composition, source, core-level binding energy [eV]
"Ta (4p1/2, for Ta)", experimental, 463.4
"Tl2Ba2Ca2Cu3O10 (polycrystal, 3d5/2, for Ba)", experimental, 779.2
"CaSO4 (2p, for Ca)", experimental, 348
"Ag (4s, for Ag)", experimental, 96
"WO3 (film, triclinic, 4f7/2, annealed at 500 C in air, for W)", experimental, 35.6
"CdS (film, 3d5/2, as-deposited chemical bath film, C 1s at 284.8 eV, for Cd)", experimental, 405.1
"Sm2SrAl2O7 (powder, 3d3/2, for Sr)", experimental, 135.8
"CaSb2O6 (P-31m, powder, hexagonal, P-31m, 2p1/2, doped with 2 mol% Mn4+, for Ca)", experimental, 349.5
"CrP (Pnma, MnP type, 2p3/2, for P)", experimental, 129.6
"Al2O3 (film, Al 2p3/2, native passive film on AA5754 alloy after bicarbonate buffer exposure, for Al)", experimental, 74.8
"CoSiO3 (2p3/2, for Co)", experimental, 781.5
"SnO2 (3d3/2, C 1s read at 286.9 eV, for Sn)", experimental, 495.1
"SnO2 (film, 3d5/2, for Sn)", experimental, 487.7
"KI (3p3/2, for I)", experimental, 875.6
"Ti (3s, relative to Fermi level, for Ti)", experimental, 58.7
"Dy (4p3/2, for Dy)", experimental, 293.2
"InCl (film, In 3d; in thin mixed surface film on InP, for In)", experimental, 444.5
"Nb (2p3/2, for Nb)", experimental, 2371
"SiC (F-43m, film, (111) face, 3C, C 1s, Si-rich surface after annealing under Si flux, for C)", experimental, 283.1
"Cu (2p3/2, energy-scale calibration reference, for Cu)", experimental, 932.7
"BeF2 (1s, for Be)", experimental, 115.3
"Mn (2s, for Mn)", experimental, 769
"Bi2S3 (4f7/2, for Bi)", experimental, 159.1
"Na2PdCl4 (Pd 3d5/2, referenced to Pd metal at 335.5 eV, for Pd)", experimental, 337.9